Reported measurements

## Ti3Sn (P63/mmc, Ni3Sn type)
Lab-measured results
unit cell: a = 5.9 Å

## TiSe2
Lab-measured results
unit cell: c = 6.01 Å

## Si3N4 (P63/m, β)
Lab-measured results
unit cell: a = 7.602 Å, c = 2.907 Å

## Rh2MnAl (B2, B2 disordered, doubled L2_1-type cell)
Lab-measured results
unit cell: a = 6.005 Å

## Bi2Cs (Fd-3m, C15)
Lab-measured results
unit cell: a = 9.746 Å

## Cr0.95Mo0.05 (polycrystal, 8.9 wt% Mo, 293 K)
Lab-measured results
unit cell: a = 2.901 Å

## SnP2O7 (cubic)
Lab-measured results
unit cell: a = 7.91 Å

## V0.5Ti0.45Mo0.05 (β, bcc)
Lab-measured results
unit cell: a = 3.158 Å

## Sr2TiO4 (I4/mmm, K2NiF4 type)
Lab-measured results
unit cell: a = 3.886 Å, c = 12.597 Å

## CaSi (TlI type, Amma setting)
Lab-measured results
unit cell: a = 3.92 Å, b = 4.6 Å, c = 10.81 Å

## K5Eu2FSi4O13
Lab-measured results
unit cell: a = 7.185 Å, b = 5.798 Å, c = 18.168 Å

## OsAsTe (arsenopyrite type, 298 K)
Lab-measured results
unit cell: c = 6.42 Å